Laboratory data

[lab-measured] Co2MnGe (Fm-3m, L21, for Mn): ordered moment = 3.6 μB
[lab-measured] Ni0.95V0.05 (in 57.3 kOe, for Ni, 4.2 K): ordered moment = 0.346 μB
[lab-measured] FePd3 (Pm-3m, Cu3Au type, for Fe, 300 K): ordered moment = 2.73 μB
[lab-measured] HoRh (Pm-3m, for Ho, 1.2 K): ordered moment = 5.2 μB
[lab-measured] BaNi2(AsO4)2 (for Ni, along b): ordered moment = 2 μB
[lab-measured] Mn4N (ε, corner site Mn I (0,0,0), for Mn, 300 K): ordered moment = 3.53 μB
[lab-measured] Cs2MnCl4 (I4/mmm, α (low-temperature, K2NiF4 type), for Mn, 4.2 K): ordered moment = 4.9 μB
[lab-measured] UIn3 (Pm-3m, AuCu3 type, for U): ordered moment = 1 μB